Experimental results

Researchers measured GaAs (for S) and found that its diffusion prefactor D0 is 0.0185 cm²/s.
Researchers measured InSb (polycrystal, for Zn, 663 to 785 K) and found that its diffusion prefactor D0 is 1.7e-07 cm²/s.
When Si (intrinsic diffusivity, for B) is measured, the diffusion prefactor D0 is 0.76 cm²/s.
When Au (Fm-3m, fcc, for Au) is measured, the diffusion prefactor D0 is 0.09 cm²/s.
Researchers measured K (Im-3m, bcc, for K) and found that its diffusion prefactor D0 is 0.16 cm²/s.
When Cu (single straight-line fit of several data sets, for Cu) is measured, the diffusion prefactor D0 is 0.42 cm²/s.
Researchers measured PbSe (fast component, for Na, 673 to 1123 K) and found that its diffusion prefactor D0 is 5.6e-06 cm²/s.
Researchers measured Tl (P63/mmc, hcp, self-diffusion, for Tl, in the basal plane) and found that its diffusion prefactor D0 is 0.4 cm²/s.
When NiO (bulk (lattice) diffusion, doped with 1000 ppm Y, for Ni) is measured, the diffusion prefactor D0 is 0.00031 cm²/s.
When TiC0.970 (for C, 1723 to 2553 K) is measured, the diffusion prefactor D0 is 6.98 cm²/s.
When Al (Fm-3m, fcc, for Al) is measured, the diffusion prefactor D0 is 0.047 cm²/s.
When Fe (Im-3m, polycrystal, α, for V, 1028 to 1148 K) is measured, the diffusion prefactor D0 is 1.43 cm²/s.
When Zr (β, for Be) is measured, the diffusion prefactor D0 is 0.083 cm²/s.
When Ge (electronically intrinsic, for Al, 827 to 1178 K) is measured, the diffusion prefactor D0 is 1000 cm²/s.
Researchers measured Mg2SiO4 (MgO buffered, for Si, along [100], 1523 to 1793 K) and found that its diffusion prefactor D0 is 6.72e-05 cm²/s.
Researchers measured Ni (1 at% W, for W) and found that its diffusion prefactor D0 is 11.1 cm²/s.
Researchers measured Si (doubly negative defect component, equilibrium, for P) and found that its diffusion prefactor D0 is 44.2 cm²/s.
When Al (Fm-3m, fcc, 5.5-11.0 at.% Mg, for Mg, 668 to 850 K) is measured, the diffusion prefactor D0 is 0.117 cm²/s.
When U (Im-3m, γ, for U) is measured, the diffusion prefactor D0 is 0.0011 cm²/s.
Researchers measured Fe (polycrystal, α, for V, 1028 to 1148 K) and found that its diffusion prefactor D0 is 1.43 cm²/s.
Researchers measured Fe0.9968Mo0.0032 (polycrystal, paramagnetic range, for Fe, 953 to 1173 K) and found that its diffusion prefactor D0 is 15.5 cm²/s.
When Si (intrinsic, neutral plus positive vacancy terms, for In) is measured, the diffusion prefactor D0 is 269 cm²/s.
When CdTe (film, bulk diffusion of CdS into CdTe, in CdCl2 and O2 vapour, for S) is measured, the diffusion prefactor D0 is 2.4e+07 cm²/s.
When ZnTe (fast component, for Li, 673 to 973 K) is measured, the diffusion prefactor D0 is 0.00017 cm²/s.